[measured] CuTe (Pmmn, at 580 nm, vulcanite, R1, lower-reflectance polarisation): reflectance = 12.7 %